Reported measurements

Task: give the experimental result for Pb3AgMnSb5S12 (uchucchacuaite).
Answer: unit cell a = 12.67 Å, b = 19.32 Å, c = 4.38 Å

Q: What unit cell has been measured for YCr3S6 (orthorhombic)?
A: a = 12.75 Å.

Q: What unit cell has been measured for LaF3 (P63/mmc, Z=2 subcell, 290 K)?
A: a = 4.15 Å.

Task: give the experimental result for TiU2 (P6/mmm, AlB2 type).
Answer: unit cell a = 4.82 Å

Task: give the experimental result for Mn0.195Pd0.805.
Answer: unit cell a = 3.87 Å

Task: give the experimental result for Na2Ca4Al10Si26O72(H2O)30 (stilbite).
Answer: unit cell a = 13.6 Å, b = 18.2 Å

Task: give the experimental result for NbH (β).
Answer: unit cell a = 3.43 Å

Task: give the experimental result for La2Zr2O7 (Fd-3m, pyrochlore).
Answer: unit cell a = 10.8 Å

Task: give the experimental result for Bi(Zn0.5Ti0.5)O3 (P4mm, tetragonal perovskite, metastable, synthesised at 6 GPa, 298 K).
Answer: unit cell a = 3.82 Å, c = 4.63 Å

Task: give the experimental result for AlN (300 K).
Answer: unit cell a = 3.12 Å

Q: What unit cell has been measured for YbSi (TlI type)?
A: a = 4.19 Å, b = 10.35 Å, c = 3.77 Å.

Q: What unit cell has been measured for TiPt (α, B19)?
A: b = 2.76 Å.

Task: give the experimental result for Fe1.78S2 (B8, monoclinically deformed, natural material).
Answer: unit cell a = 5.94 Å, b = 3.43 Å, c = 5.69 Å

Task: give the experimental result for Fe3Al2(SiO4)3 (Ia-3d, almandine garnet, synthetic, Fe3+-free).
Answer: unit cell a = 11.53 Å

Q: What unit cell has been measured for Pb2Cu(AsO4)(CrO4)(OH) (fornacite)?
A: a = 8.02 Å, b = 5.91 Å, c = 17.56 Å.

Q: What unit cell has been measured for CoGe1.5S1.5 (skutterudite, pseudocubic cell)?
A: a = 8.02 Å.

Q: What unit cell has been measured for Th2S3 (Sb2S3 type)?
A: a = 10.97 Å, b = 10.83 Å, c = 3.95 Å.

Task: give the experimental result for Cu2ZnSnS4 (I-4, kesterite).
Answer: unit cell a = 5.43 Å

Task: give the experimental result for Bi2NiMnO6 (monoclinic, pseudocubic cell, bulk).
Answer: unit cell a = 3.88 Å

Q: What unit cell has been measured for SrGa2S4 (orthorhombic)?
A: a = 20.84 Å, b = 20.49 Å, c = 12.21 Å.

Task: give the experimental result for I0.52Fe0.5Co3.5Sb12 (Im-3, skutterudite, nominal Fe content, actual I filling).
Answer: unit cell a = 9.12 Å

Q: What unit cell has been measured for Mn4(AsO4)(OH)6 (jarosewichite)?
A: a = 6.56 Å, b = 25.2 Å, c = 10 Å.

Task: give the experimental result for BiI3 (R-3, polycrystal).
Answer: unit cell a = 7.51 Å, c = 20.7 Å

Task: give the experimental result for LaCo4B (P6/mmm, CeCo4B type, 298 K).
Answer: unit cell a = 5.17 Å

Q: What unit cell has been measured for Pu (Im-3m, ε, bcc, phase stable above 483 C)?
A: a = 3.63 Å.

Task: give the experimental result for Hg2.866SbF6 (monoclinic, pseudo-tetragonal I41/amd cell, ordered Hg chains, 173 K).
Answer: unit cell a = 7.66 Å, c = 12.56 Å

Q: What unit cell has been measured for LuSi2 (P6/mmm, AlB2 type)?
A: a = 3.75 Å, c = 4.05 Å.

Q: What unit cell has been measured for BN (R3m, rhombohedral)?
A: c = 9.96 Å.

Q: What unit cell has been measured for Pt2Ge3 (orthorhombic)?
A: a = 16.44 Å, b = 3.38 Å, c = 6.2 Å.

Task: give the experimental result for Fe2VSi (Fm-3m, L2_1).
Answer: unit cell a = 5.67 Å

Task: give the experimental result for Sr1.85Pr0.15FeMoO6 (I4/m, polycrystal, tetragonal double perovskite).
Answer: unit cell a = 5.57 Å, c = 7.9 Å

Q: What unit cell has been measured for FeSe (tetragonal)?
A: a = 3.77 Å, c = 5.52 Å.